Researchers measured CsPr(SO4)2 (orthorhombic) and found that its unit cell is a = 9.497 Å, b = 14.106 Å, c = 5.457 Å.
Researchers measured Nb2.8Ge (Pm-3n, film, A-15) and found that its unit cell is a = 5.14 Å.